Reported measurements

In the laboratory, Pa shows a melting point of 1575 °C.
In the laboratory, NaNbCl6 (melts with decomposition) shows a melting point of 430 °C.